{"formula": "HfO2 (film, typical of thicker ALD films)", "source": "measured", "static permittivity": 16}
{"formula": "Ba4La4Ti7O24 (ceramic, microwave frequency)", "source": "measured", "static permittivity": 82}
{"formula": "MgTa1.3Nb0.7O6 (ceramic, at microwave frequency)", "source": "measured", "static permittivity": 26}
{"formula": "Pb0.75Ca0.25Cr0.5Nb0.5O3 (ceramic, at microwave frequency)", "source": "measured", "static permittivity": 48}
{"formula": "BaSnO3 (flux-grown, 298 K)", "source": "measured", "static permittivity": 17}
{"formula": "Pb0.71Sn0.29Te (approximate, at very low temperature)", "source": "measured", "static permittivity": 11000}
{"formula": "Ba(Eu0.5Nb0.5)O3 (ceramic, microwave frequency)", "source": "measured", "static permittivity": 40}
{"formula": "B4NH (film, typical film, at 10 kHz; varies with growth conditions)", "source": "measured", "static permittivity": 7}
{"formula": "Pb(Zn0.3183Nb0.6367)Ti0.045O3 (constant strain (clamped), along c)", "source": "measured", "static permittivity": 869}
{"formula": "ZnS (F-43m, sphalerite, clamped (constant strain))", "source": "measured", "static permittivity": 8.3}
{"formula": "GaAs (F-43m, zincblende, at 70 GHz, 600 K)", "source": "measured", "static permittivity": 13}
{"formula": "NH4Br (solid)", "source": "measured", "static permittivity": 7}
{"formula": "CdTe (effective value for photorefractive grating)", "source": "measured", "static permittivity": 9.4}
{"formula": "Si3N4 (amorphous, film, plasma-enhanced CVD film, 1 Hz to 1 MHz)", "source": "measured", "static permittivity": 7}
{"formula": "Sr2La4Ti5O18 (ceramic, at microwave frequency)", "source": "measured", "static permittivity": 48}
{"formula": "Ca3(VO4)2 (trigonal, at 10 MHz, along c, 293 K)", "source": "measured", "static permittivity": 11}